Experiments find that P (black phosphorus (oC8), for P-P) has a bond length of 2.22 Å. Experiments find that Co0.77Gd0.23 (amorphous, film, sputtered; same peak positions assigned across Co-Gd compositions 77-23 and 68-32, for Co-Co) has a bond length of 2.5 Å. Experiment gives Y (for Y-Y, 298 K) a bond length of 3.55 Å. Experiments find that Mo6S8 (R-3, Chevrel phase, intracluster distance, for Mo-Mo) has a bond length of 2.76 Å. Experiments find that Ni55Ge45 (amorphous, for Ge-Ge, 298 K) has a bond length of 2.43 Å. Experiments find that RuP2 (loellingite, four of the six metal-anion bonds, for Ru-P, 298 K) has a bond length of 2.371 Å. Experiments find that FNO (solid, for N-O, 128 K) has a bond length of 1.08 Å. Experiments find that Sn (I41/amd, white tin (β), for Sn-Sn, 298 K) has a bond length of 3.016 Å. Experiments find that TiB2 (AlB2 type, for B-B) has a bond length of 1.748 Å. Experiments find that LiMnAs (P4/nmm, LiMnP type, for Li-As) has a bond length of 2.66 Å. Experiment gives ScSi (Cmcm, CrB type, for Si-Si) a bond length of 2.41 Å. Experiments find that LuRuB2 (orthorhombic LuRuB2 type, within metal plane, for Lu-Lu) has a bond length of 3.1 Å. Experiments find that NaNH4SeO4(H2O)2 (II, Na(I)-O9', for Na-O, 148 K) has a bond length of 2.3 Å. Experiment gives SnP3 (R-3m, SnP3 type, for Sn-P) a bond length of 2.662 Å. Experiments find that EuB6 (Pm-3m, CaB6 type, within B6 octahedron, for B-B) has a bond length of 1.759 Å. Experiments find that C60 (fcc, average over C-C bonds, for C-C) has a bond length of 1.44 Å. Experiments find that ZrCl (shortest Zr-Zr separation, layer structure, for Zr-Zr) has a bond length of 3.03 Å. Experiments find that Br2 (solid, intramolecular bond in solid, for Br-Br, 250 K) has a bond length of 2.286 Å. Experiments find that CaUO4 (R-3m, for Ca-O) has a bond length of 2.44 Å. Experiments find that Sc (hexagonal, to closest atom out of basal plane, for Sc-Sc) has a bond length of 3.24 Å. Experiments find that B (α-tetragonal (tetragonal I), single interstitial B to icosahedra, for B-B) has a bond length of 1.6 Å. Experiments find that CsMn4Cl9 (I41/a, mean distance, for Cs-Cl) has a bond length of 3.72 Å. Experiment gives Eu5Pb3 (I4/mcm, W5Si3 type, shortest, Eu(1)-Eu(1), for Eu-Eu) a bond length of 3.11 Å. Experiment gives KHS (R-3m, rhombohedral, for K-S) a bond length of 3.31 Å. Experiments find that Na (Im-3m, bcc, for Na-Na) has a bond length of 3.66 Å. Experiments find that KI (NaCl type, for K-I) has a bond length of 3.53 Å. Experiments find that P (white, for P-P) has a bond length of 2.209 Å. Experiments find that V2O5 (two equal bonds to O shared by three V, for V-O) has a bond length of 1.88 Å. Experiments find that Cs2ZrCl6 (Fm-3m, powder, K2PtCl6 type, for Zr-Cl) has a bond length of 2.45 Å. Experiments find that Pu2O3 (P-3m1, La2O3 type, for Pu-O) has a bond length of 2.36 Å. Experiment gives N2O4 (monoclinic, unstable form, for N-N) a bond length of 1.75 Å. Experiment gives Ca(OH)2 (uncorrected for thermal motion, for O-H, 133 K) a bond length of 0.944 Å.